Measured properties

formula	static permittivity (experimental)
Ba(Zr0.3Ti0.7)O3	3350
KAlSi3O8 (orthoclase (adularia), at radio frequency, along a)	5.55
BaSO4 (baryte, along a)	7.7
Al2O3 (listed as alumina, separately from sapphire, 293 K)	8.5